compound & method & shear modulus [GPa] \\
\hline
SiO2 (amorphous, fused quartz, fibre, 50 micron diameter) & experiment & 33 \\
Fe (298 K) & experiment & 78 \\
Ti (P63/mmc, α (hcp), 293 K) & experiment & 44 \\
Pt0.798Ir0.202 (298 K) & experiment & 85.5 \\
Mo (bcc) & experiment & 122 \\
MgO (Fm-3m, rock salt, Hill average from single-crystal constants, 300 K) & experiment & 131.11 \\
CsCdBr3 (P63/mmc, hexagonal, G66 component) & experiment & 7.7 \\
Cu & experiment & 43.64 \\
Pd (soft) & experiment & 52 \\
Ca5(PO4)3F (fluorapatite, isotropic polycrystalline average) & experiment & 46.6 \\
W (polycrystal) & experiment & 169 \\
RbMnF3 (Pm-3m, perovskite, Hill average of measured single-crystal constants, 300 K) & experiment & 34.1 \\
NaCl (isotropic average of single-crystal elastic constants) & experiment & 14.8 \\
CsCdBr3 (P63/mmc, hexagonal, G44 = G55 component) & experiment & 4.5 \\
Al (rolled) & experiment & 23.7 \\
Sn (tetragonal, angle as printed, along 45.7°) & experiment & 17.84 \\
TiO2 (polycrystal, 298 K) & experiment & 113 \\
Cr (Im-3m, bcc) & experiment & 115.3 \\
Cs (bcc) & experiment & 0.65 \\
CaO (isotropic average, 600 K) & experiment & 76.22 \\
B4C (rhombohedral) & experiment & 185 \\
Tb (P63/mmc, alpha, hcp, 300 K) & experiment & 22.7 \\
CdI2 (P-3m1, CdI2 type, Hill average from single-crystal constants, 298 K) & experiment & 8.51 \\
Au & experiment & 27.4 \\
NbC (average shear modulus) & experiment & 167 \\
Al67Ti25Fe8 (Pm-3m, L1_2, 298 K) & experiment & 84 \\
Ta (Im-3m, bcc) & experiment & 64.7 \\
Sb (rhombohedral) & experiment & 19 \\
CsPbCl3 (Pm-3m, cubic perovskite, Hill average of single-crystal constants, 323 K) & experiment & 5.67 \\
SrCO3 (Pnma, strontianite (aragonite type), from single-crystal stiffnesses, 298 K) & experiment & 32 \\
ZnS (sphalerite, isotropic average from single-crystal constants, 298 K) & experiment & 31.5 \\
Sr (α (fcc)) & experiment & 6.2 \\